Measured properties

Measurements on InP (film, 3e+13 carriers per cm³, Hall, 300 K) yield an electron mobility of 6300 cm²/(V s).
Measurements on GaAs (3e+15 carriers per cm³, n-type, Bridgman grown, 77 K) yield an electron mobility of 30000 cm²/(V s).
Measurements on NbO2 (low-temperature phase (distorted rutile), along c, Hall, 435 K) yield an electron mobility of 0.58 cm²/(V s).
Measurements on Ga2O3 (R-3c, film, α (corundum), Si-doped n-type, heteroepitaxial, mist-CVD) yield an electron mobility of 32 cm²/(V s).